Reported measurements

Experiment gives Li2SO4(H2O) a piezoelectric coefficient d16 of -2 pC/N.